Laboratory data

In the laboratory, V (298 K) shows a bulk modulus of 160 GPa.
According to lab measurements, MnO (Fm-3m, manganosite, isothermal, K' fixed at 4, 298 K) has a bulk modulus of 148 GPa.
According to lab measurements, LiI (Fm-3m, rock salt, adiabatic, 295 K) has a bulk modulus of 19.16 GPa.
In the laboratory, Rb (measurement temperature between 1 and 300 K) shows a bulk modulus of 3.1 GPa.
In the laboratory, Al2O3 (R-3c, corundum, adiabatic) shows a bulk modulus of 252.1 GPa.
In the laboratory, Fe3O4 (magnetite, isothermal, pressure derivative assumed 4) shows a bulk modulus of 186 GPa.
In the laboratory, Al shows a bulk modulus of 82 GPa.
In the laboratory, HgSe (F-43m, zincblende, low-temperature limit) shows a bulk modulus of 57 GPa.
According to lab measurements, V2GeC has a bulk modulus of 165 GPa.
According to lab measurements, Mg2SiO4 (polycrystal, wadsleyite (β), adiabatic, hydrous with 0.73 wt% H2O, finite strain fit, 298 K) has a bulk modulus of 161.5 GPa.
According to lab measurements, InSb has a bulk modulus of 43.27 GPa.
In the laboratory, Pu (Fm-3m, δ (fcc), 650 K) shows a bulk modulus of 29 GPa.